Measured properties

composition	Vickers hardness (measured) [kgf/mm²]
TiN (film, 4 um evaporated and sputtered coating on steel)	2500
H2O (polycrystal, ice, glacier ice core, 1814 m depth, vertical section, within grains, 265 K)	5
VN (face-centred cubic, microhardness, approximate)	1520
VSi2	1400
SmB66 (polycrystal, 200 g load, before annealing)	3710
Cu9Al4 (body-centered cubic, microhardness)	770
PuAs (Fm-3m, NaCl type)	155
Pt0.678Rh0.322 (annealed)	82